Measured properties

- Al (quasi-isotropic, 298 K): transverse speed of sound (lab-measured) 3.111 km/s
- Mg2SiO4 (forsterite, displacement along [001], along [100]): transverse speed of sound (lab-measured) 5.028 km/s